{"formula": "Rh", "source": "experimental", "Poisson's ratio": 0.27}
{"formula": "As2S3 (amorphous)", "source": "experimental", "Poisson's ratio": 0.31}
{"formula": "AlN (P63mc, (0001) face, wurtzite)", "source": "experimental", "Poisson's ratio": 0.287}
{"formula": "U (polycrystal, alpha, gamma extruded, 298 K)", "source": "experimental", "Poisson's ratio": 0.21}